Reported measurements

formula, source, density [g/cm³]
(NH4)2V6MoO19(H2O)12 (Pnnn), measured, 3.259
EuAl2Se4 (orthorhombic), measured, 4.75